Values from experiment

KNbO3 (constant electric field, 298 K) by measurement -> elastic constant C55 28.5 GPa
Mg1.8Fe0.2SiO4 (olivine, isothermal, 298 K) by measurement -> elastic constant C55 77.6 GPa
Mg2SiO4 (forsterite, 700 K) by measurement -> elastic constant C55 75.8 GPa
Mg2SiO4 (wadsleyite, adiabatic, 298 K) by measurement -> elastic constant C55 118 GPa
Ga (orthorhombic, 298 K) by measurement -> elastic constant C55 41.8 GPa
Tl (hexagonal, 300 K) by measurement -> elastic constant C55 7.26 GPa
CaSO4(H2O)2 (gypsum) by measurement -> elastic constant C55 32.4 GPa
FeSO4(H2O)7 (monoclinic, 298 K) by measurement -> elastic constant C55 5.6 GPa
Fe2SiO4 (fayalite, average of four dynamical data sets, 298 K) by measurement -> elastic constant C55 46.5 GPa
KAl3Si3O10(OH)2 (muscovite) by measurement -> elastic constant C55 19.5 GPa
KAlSi3O8 (monoclinic, monoclinic, unique axis along z) by measurement -> elastic constant C55 36.1 GPa
ZnS (P63mc, wurtzite, 298 K) by measurement -> elastic constant C55 28.64 GPa
Mg2SiO4 (forsterite, adiabatic, 298 K) by measurement -> elastic constant C55 81 GPa
ScAlO3 (orthorhombic perovskite, orthorhombic axes, Pbnm setting) by measurement -> elastic constant C55 129 GPa
BaSO4 (baryte) by measurement -> elastic constant C55 28.7 GPa
CaCO3 (aragonite) by measurement -> elastic constant C55 25.6 GPa
CaCO3 (R-3c, calcite) by measurement -> elastic constant C55 32.7 GPa
FeSiO3 (ferrosilite (orthorhombic pyroxene), 298 K) by measurement -> elastic constant C55 58 GPa
Mg0.8Fe0.2SiO3 (orthorhombic) by measurement -> elastic constant C55 75.5 GPa
AlN (P63mc, wurtzite) by measurement -> elastic constant C55 125 GPa
CaSO4 (anhydrite, 298 K) by measurement -> elastic constant C55 27 GPa
Mn2SiO4 (300 K) by measurement -> elastic constant C55 55.6 GPa
BiB3O6 (α, 298 K) by measurement -> elastic constant C55 88 GPa
NaAlSi2O6 (jadeite, 298 K) by measurement -> elastic constant C55 65 GPa